[experimental] V (cubic): heat of fusion = 21 kJ/mol
[experimental] Ar (Fm-3m, fcc): heat of fusion = 1.2 kJ/mol
[experimental] Ti: heat of fusion = 14 kJ/mol
[experimental] Ag (Fm-3m, fcc (A1)): heat of fusion = 11 kJ/mol